Cu (Hill average from measured single-crystal constants, 298 K) | lab-measured | shear modulus 48 GPa
FeS2 (Pa-3, pyrite) | lab-measured | shear modulus 132 GPa
Al (approximate) | lab-measured | shear modulus 27 GPa
Cu (along [100]) | lab-measured | shear modulus 73 GPa
Fe (polycrystal) | lab-measured | shear modulus 80 GPa
Ho (P63/mmc, hcp) | lab-measured | shear modulus 27 GPa
Re (hcp) | lab-measured | shear modulus 181 GPa
SiO2 (amorphous, quartz fiber) | lab-measured | shear modulus 30 GPa
RbCl (Fm-3m, rock salt, Hill average of single-crystal elastic constants, 298 K) | lab-measured | shear modulus 7.8 GPa
GaP (F-43m) | lab-measured | shear modulus 56 GPa
Ni (300 K) | lab-measured | shear modulus 87 GPa
Zr (P63/mmc, hcp) | lab-measured | shear modulus 34 GPa
SiC (F-43m, β) | lab-measured | shear modulus 186 GPa
Mg3.41Al1.18Si3.41O12 (majorite-pyrope garnet, 298 K) | lab-measured | shear modulus 89 GPa
Zr (hexagonal) | lab-measured | shear modulus 33 GPa
KCl0.402Br0.598 (Fm-3m, rock salt, Hill average from single-crystal constants, 298 K) | lab-measured | shear modulus 8.3 GPa